In the laboratory, Mn3Al2(SiO4)3 (at 589 nm, spessartite, natural mineral) shows a refractive index of 1.811.
In the laboratory, Al2SiO5 (at 589 nm, andalusite, natural, 2.8% of Al replaced by Mn, Fe, Ti, greatest principal value) shows a refractive index of 1.646.
In the laboratory, KIO2F2 (at 1060 nm, along c, 298 K) shows a refractive index of 1.554.
In the laboratory, LaF3 (film, at 2000 nm, evaporated, heated substrate) shows a refractive index of 1.57.
According to lab measurements, Na2H2P2O7(H2O)6 (at 671 nm, greatest principal value) has a refractive index of 1.4617.
According to lab measurements, KIO3 (at 589 nm, triclinic, greatest principal value, 298 K) has a refractive index of 1.8343.
According to lab measurements, AgCl (at 632 nm) has a refractive index of 2.05.
According to lab measurements, LiNaSO4 (trigonal 3m, along c) has a refractive index of 1.495.
In the laboratory, HgS (at 1600 nm, α, in the basal plane, 298 K) shows a refractive index of 2.6633.
According to lab measurements, Cd(ClO4)2 (at 589 nm, only one index listed) has a refractive index of 1.51.
In the laboratory, FeCO3 (R-3c, at 589 nm, siderite, pure FeCO3, along c) shows a refractive index of 1.633.
According to lab measurements, Ag3SbS3 (pyrargyrite, red light, along c) has a refractive index of 2.881.
According to lab measurements, ZnS (film, at 633 nm) has a refractive index of 2.35.
According to lab measurements, ZnCl2 (I-42d, at 589 nm, α, higher of two principal indices) has a refractive index of 1.713.
In the laboratory, KCl (Fm-3m, at 670.82 nm, sylvite, in air) shows a refractive index of 1.4867.
According to lab measurements, HgS (at 589 nm, rhombohedral, in the basal plane, 298 K) has a refractive index of 2.9413.